{"formula": "NaRb3(PO3F)2 (P-3, glaserite type)", "source": "experimental", "unit cell": "a = 5.91 Å, c = 7.66 Å"}
{"formula": "HoB6 (Pm-3m, CaB6 type)", "source": "experimental", "unit cell": "a = 4.09 Å"}
{"formula": "V (Im-3m, bcc, 298 K)", "source": "experimental", "unit cell": "a = 3.02 Å"}
{"formula": "In (I4/mmm, A6, tetragonal)", "source": "experimental", "unit cell": "a = 3.25 Å, c = 4.95 Å"}